{"formula": "Zr5Si3 (hexagonal)", "source": "experimental", "formation enthalpy [kJ/mol]": -576}
{"formula": "ThOCl2 (orthorhombic, 298 K)", "source": "experimental", "formation enthalpy [kJ/mol]": -1240}
{"formula": "Mg2Al3(AlSi5O18) (cordierite, 298.15 K)", "source": "experimental", "formation enthalpy [kJ/mol]": -9130}
{"formula": "K2MoO4", "source": "experimental", "formation enthalpy [kJ/mol]": -1500}
{"formula": "Cr3C2 (Pnma, D5_10, 298 K)", "source": "experimental", "formation enthalpy [kJ/mol]": -94}
{"formula": "Na2H2P2O7 (298 K)", "source": "experimental", "formation enthalpy [kJ/mol]": -2760}
{"formula": "PCl5 (298 K)", "source": "experimental", "formation enthalpy [kJ/mol]": -443}
{"formula": "NbSi2", "source": "experimental", "formation enthalpy [kJ/mol]": -134}
{"formula": "CdSe (α (hexagonal), 298 K)", "source": "experimental", "formation enthalpy [kJ/mol]": -136}
{"formula": "Al2O3 (α, 298 K)", "source": "experimental", "formation enthalpy [kJ/mol]": -1670}
{"formula": "UO3 (monoclinic, 298 K)", "source": "experimental", "formation enthalpy [kJ/mol]": -1220}
{"formula": "FeS2 (pyrite, 298 K)", "source": "experimental", "formation enthalpy [kJ/mol]": -178}
{"formula": "Ca2Mg5Si8O22(OH)2 (C2/m, tremolite, assessed for consistency with phase equilibria, 298 K)", "source": "experimental", "formation enthalpy [kJ/mol]": -12300}
{"formula": "AgF2 (298 K)", "source": "experimental", "formation enthalpy [kJ/mol]": -370}
{"formula": "YbCl2 (298 K)", "source": "experimental", "formation enthalpy [kJ/mol]": -800}
{"formula": "AuSb2 (298 K)", "source": "experimental", "formation enthalpy [kJ/mol]": -15}
{"formula": "Mn5Si3 (298 K)", "source": "experimental", "formation enthalpy [kJ/mol]": -201}
{"formula": "Fe(OH)2 (P-3m1, CdI2 type, 298 K)", "source": "experimental", "formation enthalpy [kJ/mol]": -568}
{"formula": "H3PO4 (298 K)", "source": "experimental", "formation enthalpy [kJ/mol]": -1280}
{"formula": "RaSO4 (298.15 K)", "source": "experimental", "formation enthalpy [kJ/mol]": -1470}
{"formula": "NiAs (298.15 K)", "source": "experimental", "formation enthalpy [kJ/mol]": -73}
{"formula": "Ag3AsO4 (P-43n, 298 K)", "source": "experimental", "formation enthalpy [kJ/mol]": -634}
{"formula": "AlI3", "source": "experimental", "formation enthalpy [kJ/mol]": -310}
{"formula": "PuI3", "source": "experimental", "formation enthalpy [kJ/mol]": -556}
{"formula": "FePO4(H2O)2 (strengite, 298 K)", "source": "experimental", "formation enthalpy [kJ/mol]": -1840}
{"formula": "As2O5 (amorphous, 298 K)", "source": "experimental", "formation enthalpy [kJ/mol]": -916}
{"formula": "CaS (oldhamite, 298.15 K)", "source": "experimental", "formation enthalpy [kJ/mol]": -479}
{"formula": "C (diamond, 298 K)", "source": "experimental", "formation enthalpy [kJ/mol]": 1.8}
{"formula": "SnO2 (P42/mnm, rutile)", "source": "experimental", "formation enthalpy [kJ/mol]": -580}
{"formula": "Rh2S3 (298 K)", "source": "experimental", "formation enthalpy [kJ/mol]": -262}
{"formula": "FeS (298 K)", "source": "experimental", "formation enthalpy [kJ/mol]": -100}
{"formula": "AlBr3 (298 K)", "source": "experimental", "formation enthalpy [kJ/mol]": -511}